PtCu (R-3m, hongshiite) was studied experimentally, and its unit cell equals a = 10.703 Å, c = 13.197 Å.
As measured, Gd2(MoO4)3 (β, orthorhombic ferroelectric) is found to have a unit cell of a = 10.39 Å, b = 10.42 Å, c = 10.7 Å.